Laboratory data

## MnF2 (P42/mnm, rutile)
Experimental results
elastic constant C66: 67.7 GPa

## Fe2SiO4 (300 K)
Experimental results
elastic constant C66: 57.3 GPa

## Na0.71Ca0.29Al1.29Si2.71O8 (plagioclase, twinned natural crystal, treated as monoclinic)
Experimental results
elastic constant C66: 34.3 GPa

## K0.8Na0.2NbO3 (constant field, [001]c-poled multidomain crystal, effective 4mm symmetry, 298 K)
Experimental results
elastic constant C66: 85 GPa

## CaMoO4
Experimental results
elastic constant C66: 45.1 GPa

## KH2AsO4 (tetragonal, 293 K)
Experimental results
elastic constant C66: 7 GPa

## NiSO4(H2O)6 (tetragonal)
Experimental results
elastic constant C66: 17.8 GPa

## In (adiabatic, 298 K)
Experimental results
elastic constant C66: 12.1 GPa

## Li2SO4(H2O) (monoclinic, point group 2, constant electric field)
Experimental results
elastic constant C66: 27 GPa

## U (α, adiabatic, 298 K)
Experimental results
elastic constant C66: 74.33 GPa